Measured properties

[experimental] TmRu2Si2: Curie temperature = 1 K
[experimental] La0.7Sr0.2Ca0.05Li0.05MnO3: Curie temperature = 271 K
[experimental] La0.57Bi0.1Ca0.33MnO3: Curie temperature = 244 K
[experimental] La0.9Bi0.1MnO3: Curie temperature = 198 K
[experimental] CrBe12 (I4/mmm, Mn12Th type): Curie temperature = 50 K
[experimental] Ni (film, (111) face, 2 monolayers thick on W(110)): Curie temperature = 325 K
[experimental] La(Fe0.88Si0.12)13H1.3: Curie temperature = 332 K
[experimental] La0.8Ba0.1Ca0.1MnO3: Curie temperature = 282 K